In the laboratory, Mg (P63/mmc, hcp, 80 K) shows an elastic constant C13 of 22 GPa. According to lab measurements, Gd (300 K) has an elastic constant C13 of 21 GPa. In the laboratory, CaCO3 (calcite, 298 K) shows an elastic constant C13 of 51 GPa. In the laboratory, GaSe shows an elastic constant C13 of 12 GPa. In the laboratory, CaCO3 (R-3c, calcite) shows an elastic constant C13 of 54 GPa.